Values from experiment

In the laboratory, VPt3 (Pm-3m, Cu3Au type, atomically ordered) shows a Curie temperature of 240 K.